Bi1.04Cu1.05Se0.99I0.01O (2.4e+16 carriers per cm³, n-type at this temperature, mixed conduction, Hall, 373 K) by measurement -> electron mobility 1.4 cm²/(V s)